Laboratory data

| formula | transition pressure [kbar], lab-measured |
|---|---|
| HgI2 (red tetragonal, to a yellow high-pressure form, approximate value) | 10 |
| ZnSe (reverse transition on decreasing pressure) | 105 |